Experimental results

## BaLaB9O16 (monoclinic, C-centred)
Measured results
monoclinic angle β: 106.25 °

## HfF4 (powder, monoclinic, cell setting with monoclinic angle 94.5 deg)
Measured results
monoclinic angle β: 94.5 °

## Be2NH4P3O10
Measured results
monoclinic angle β: 117.41 °

## Fe3(PO4)2(H2O)8 (vivianite)
Measured results
monoclinic angle β: 102.65 °

## Pb3(SeO3)2I2 (monoclinic)
Measured results
monoclinic angle β: 92.98 °

## CoAs2 (deformed marcasite, 299 K)
Measured results
monoclinic angle β: 90.45 °

## Ni3Sn4 (powder, 14 nm crystallites in ball-milled composite with oxide-coated Si)
Measured results
monoclinic angle β: 104.88 °

## Sb2S2O (kermesite)
Measured results
monoclinic angle β: 101.75 °

## KFe2Al3Si2O10(OH)2 (siderophyllite-1M, 298 K)
Measured results
monoclinic angle β: 100.1 °

## PrH3(SeO3)2(Se2O5)
Measured results
monoclinic angle β: 91.68 °

## In(PO3)3 (monoclinic, cell with a = 1355 pm)
Measured results
monoclinic angle β: 135.03 °

## TlCl3 (AlCl3 type)
Measured results
monoclinic angle β: 110.2 °

## CaAl2(Al2Si2O10)(OH)2 (margarite-2M1)
Measured results
monoclinic angle β: 95.48 °

## RbSm(SO4)2(H2O)4 (powder)
Measured results
monoclinic angle β: 96.32 °

## Ca(NH4)3P3O10(H2O)2
Measured results
monoclinic angle β: 102.76 °

## Ca2LaSbO6 (powder, monoclinic double perovskite)
Measured results
monoclinic angle β: 89.99 °